Laboratory data

Q: What resistivity has been measured for Au3Cu (ordered, phonon part only, 298 K)?
A: 3.7 μΩ cm.

Task: give the experimental result for TaB2 (hexagonal).
Answer: resistivity 21 μΩ cm

Task: give the experimental result for Ag (electrical conductivity, 99.98% pure).
Answer: resistivity 1.629 μΩ cm

Q: What resistivity has been measured for Cu0.480Ni0.520 (50 wt% Cu, 400 K)?
A: 49.5 μΩ cm.

Task: give the experimental result for Be (ideal, residual resistivity subtracted, 295 K).
Answer: resistivity 3.25 μΩ cm

Q: What resistivity has been measured for Fe (pure iron, 293 K)?
A: 10 μΩ cm.

Q: What resistivity has been measured for Ag (conductivity, 84 K)?
A: 0.4188 μΩ cm.

Q: What resistivity has been measured for Yb (polycrystal, β, 298 K)?
A: 25 μΩ cm.

Q: What resistivity has been measured for As (ideal, residual resistivity subtracted, 295 K)?
A: 29 μΩ cm.

Task: give the experimental result for Y2C (293 K).
Answer: resistivity 446 μΩ cm

Task: give the experimental result for Cu0.89Al0.11 (polycrystal, 300 K).
Answer: resistivity 9.68 μΩ cm

Task: give the experimental result for Fe0.156Ni0.844 (300 K).
Answer: resistivity 14.2 μΩ cm

Q: What resistivity has been measured for Hg (solid, in the basal plane, 100 K)?
A: 8.6 μΩ cm.

Task: give the experimental result for U (α, 99.93% pure, rolled, not annealed, 273 K).
Answer: resistivity 29.9 μΩ cm

Q: What resistivity has been measured for Cu (hard-drawn, 293 K)?
A: 1.786 μΩ cm.

Task: give the experimental result for ZrN.
Answer: resistivity 21 μΩ cm

Task: give the experimental result for Au (373 K).
Answer: resistivity 2.97 μΩ cm

Task: give the experimental result for Pt (99.999% pure, annealed, residual resistivity ratio 5000, 300 K).
Answer: resistivity 10.9 μΩ cm

Q: What resistivity has been measured for Tb (hcp, 298 K)?
A: 115 μΩ cm.

Task: give the experimental result for VSi2 (P6222, CrSi2 type, along c, 298 K).
Answer: resistivity 34.1 μΩ cm

Q: What resistivity has been measured for C (graphite, approximate, along a)?
A: 50 μΩ cm.

Task: give the experimental result for In (body-centered tetragonal, 273 K).
Answer: resistivity 8.2 μΩ cm

Q: What resistivity has been measured for Co (1600 K)?
A: 96 μΩ cm.

Task: give the experimental result for Co49Fe49V2.
Answer: resistivity 26 μΩ cm

Task: give the experimental result for Pt (293 K).
Answer: resistivity 10.616 μΩ cm

Q: What resistivity has been measured for Pd (773 K)?
A: 27.5 μΩ cm.

Task: give the experimental result for Pt (film, thin film).
Answer: resistivity 18 μΩ cm

Task: give the experimental result for Cs (ideal part, residual resistivity excluded, 273 K).
Answer: resistivity 19 μΩ cm

Q: What resistivity has been measured for Mn (γ (fct), approximate, electrolytically deposited, 298 K)?
A: 40 μΩ cm.

Task: give the experimental result for Cu (conductor copper, soft, 293 K).
Answer: resistivity 1.754 μΩ cm

Q: What resistivity has been measured for Sr (78.2 K)?
A: 3.55 μΩ cm.

Task: give the experimental result for In2Bi (hexagonal, 300 K).
Answer: resistivity 70 μΩ cm